Pb0.8Sn0.2Te is a narrow-gap material with a band gap of around 0.2 eV.

Zr3Pb is a metal (Eg = 0 eV).